Experimental results

| formula | density [g/cm³], lab-measured |
|---|---|
| Ba4Ga4GeSe12 (tetragonal, calculated from lattice parameters) | 5.153 |
| Al3(UO2)4(PO4)4(OH)5(H2O)5 (triangulite, calculated from unit cell) | 3.68 |
| ZnS (P63mc, wurtzite, mineral, given as specific gravity) | 4.09 |
| FeTiO3F (P42/mnm, rutile, X-ray density) | 4.39 |
| YPO4 (I41/amd, xenotime (zircon type), 299 K) | 4.307 |
| Mg12Si4O19(OH)2 (P21/c, phase B, from X-ray cell) | 3.38 |
| (NH4)2CrO4 (from specific gravity) | 1.9 |
| LiBH4 (Pnma, orthorhombic) | 0.67 |